Measured properties

According to lab measurements, Pt5Se4 has a unit cell of a = 6.577 Å, b = 4.61 Å, c = 11.122 Å.